## C (Fd-3m, diamond, natural isotopic composition (13C fraction 0.01105))
Experimental results
elastic constant C11: 1080.4 GPa

## CaF2 (300 K)
Experimental results
elastic constant C11: 164 GPa

## AlN
Experimental results
elastic constant C11: 410.5 GPa

## ZnS (cubic)
Experimental results
elastic constant C11: 102 GPa